Measurements on NH4HS (298 K) yield a formation enthalpy of -37.5 kcal/mol.

By experiment, one obtains for SnCl2 (291 K) a formation enthalpy of -81.1 kcal/mol.

Measurements on NaS (298 K) yield a formation enthalpy of -48.1 kcal/mol.

By experiment, one obtains for UOBr3 (298 K) a formation enthalpy of -235.9 kcal/mol.

Measurements on CuFeS2 (298 K) yield a formation enthalpy of -45.5 kcal/mol.

Measurements on NaAlSi3O8 (low albite, 298 K) yield a formation enthalpy of -937.15 kcal/mol.

By experiment, one obtains for Li2Te (298 K) a formation enthalpy of -85 kcal/mol.

By experiment, one obtains for KHF2 (298 K) a formation enthalpy of -222.6 kcal/mol.